Experimental results

Researchers measured SiO2 (amorphous, film, thermal gate oxide) and found that its static permittivity is 3.9.

Researchers measured SiO2 and found that its static permittivity is 4.7.